{"formula": "Li (initial density of shock-compression sample)", "source": "measured", "density [g/cm³]": 0.53}